Reported measurements

| composition | melting point [°C], measured |
|---|---|
| Cd(NO3)2(H2O)4 (incongruent) | 60 |
| MgSiO3 (clinoenstatite) | 1580 |
| Mo (rounded to nearest 10 C) | 2610 |
| Na2ThCl6 | 435 |